Measured properties

Ag2S (alpha orthorhombic) | lab-measured | standard entropy 144.01 J/(mol K)
MnCl2 (trigonal, 298 K) | lab-measured | standard entropy 118 J/(mol K)
ZnS (298 K) | lab-measured | standard entropy 58 J/(mol K)
K2O (298 K) | lab-measured | standard entropy 94 J/(mol K)
CaMg(CO3)2 (dolomite, 298 K) | lab-measured | standard entropy 156.1 J/(mol K)
WO2.96 (298.15 K) | lab-measured | standard entropy 74.9 J/(mol K)
NH4F (hexagonal, 298 K) | lab-measured | standard entropy 72 J/(mol K)
SiC (β, 298.15 K) | lab-measured | standard entropy 17 J/(mol K)
Ca3Al2(SiO4)3 (Ia-3d, grossular, 298 K) | lab-measured | standard entropy 255.5 J/(mol K)
HgBr2 (Cmc21, 298 K) | lab-measured | standard entropy 170.3 J/(mol K)
Tl2O3 (298.15 K) | lab-measured | standard entropy 159 J/(mol K)
Th (298.15 K) | lab-measured | standard entropy 53.39 J/(mol K)
SnO (298 K) | lab-measured | standard entropy 56 J/(mol K)
Na2CO3 (monoclinic, 298 K) | lab-measured | standard entropy 135 J/(mol K)
U3O8 (298.15 K) | lab-measured | standard entropy 282 J/(mol K)
USi3 (298 K) | lab-measured | standard entropy 106.3 J/(mol K)
Ca2B2O5 (P21/c, 298 K) | lab-measured | standard entropy 145.1 J/(mol K)
Mg2SiO4 (ringwoodite, 298 K) | lab-measured | standard entropy 81.7 J/(mol K)
PbO (yellow form, 298.15 K) | lab-measured | standard entropy 69.4 J/(mol K)
HBO2 (298.15 K) | lab-measured | standard entropy 39.97 J/(mol K)
NH4Al(SO4)2(H2O)12 (298.15 K) | lab-measured | standard entropy 697.1 J/(mol K)
Cs2MoO4 | lab-measured | standard entropy 248.32 J/(mol K)
Sb (III, 298 K) | lab-measured | standard entropy 45.7 J/(mol K)
C (Fd-3m, diamond, 298 K) | lab-measured | standard entropy 2.3 J/(mol K)